Reported measurements

## Ca5(PO4)3F (P63/m, fluorapatite, natural Durango crystal, minor Na, rare-earth, Cl, 295 K)
Measured results
density: 3.2 g/cm³